{"formula": "Cu3Sn (intermetallic grain in 78Bi-14Cu-8Sn solder)", "source": "experimental", "Young's modulus [GPa]": 141}
{"formula": "Ni2CoFeV0.5Mo0.2 (polycrystal, 673 K)", "source": "experimental", "Young's modulus [GPa]": 132}
{"formula": "WC (293 K)", "source": "experimental", "Young's modulus [GPa]": 707}
{"formula": "PbTe (polycrystal, n-type, hot-pressed)", "source": "experimental", "Young's modulus [GPa]": 64}
{"formula": "BaSnO3 (ceramic, cubic, about 95% dense, 298 K)", "source": "experimental", "Young's modulus [GPa]": 244}
{"formula": "SiC (whiskers)", "source": "experimental", "Young's modulus [GPa]": 470}
{"formula": "AgBr (Fm-3m, rock salt, along [110])", "source": "experimental", "Young's modulus [GPa]": 20}
{"formula": "Si (along [110])", "source": "experimental", "Young's modulus [GPa]": 168}